Laboratory data

formula, source, unit cell
Ca(H2PO4)2(H2O) (triclinic), measured, b = 11.92 Å